Q: What refractive index has been measured for CoF3 (at 589 nm, middle principal value)?
A: 1.703.

Task: give the experimental result for BaF2 (at 589 nm, 298 K).
Answer: refractive index 1.475

Q: What refractive index has been measured for Al2O3 (at 589 nm, corundum, greatest principal value)?
A: 1.77.

Q: What refractive index has been measured for NaF (average index)?
A: 1.326.

Task: give the experimental result for Ag3SbS3 (at 10600 nm, pyrargyrite, in the basal plane).
Answer: refractive index 2.7352

Task: give the experimental result for InP (extrapolated to infinite wavelength).
Answer: refractive index 3.1

Q: What refractive index has been measured for K2Ni(SO4)2(H2O)6 (at 589 nm, monoclinic, least principal value)?
A: 1.484.

Q: What refractive index has been measured for YVO4 (I41/amd, at 1300 nm, zircon, along c)?
A: 2.1554.